{"formula": "BaTiO3 (orthorhombic, 263 K)", "source": "experimental", "unit cell": "a = 5.68 Å, b = 5.67 Å, c = 3.99 Å"}
{"formula": "La2O3 (P-3m1, La2O3 type)", "source": "experimental", "unit cell": "a = 3.95 Å, c = 6.15 Å"}
{"formula": "Nb3Al (Pm-3n, Cr3Si type, as cast)", "source": "experimental", "unit cell": "a = 5.19 Å"}
{"formula": "ZrO2 (P42/nmc, tetragonal, body-centred tetragonal cell, 1523 K)", "source": "experimental", "unit cell": "a = 3.64 Å"}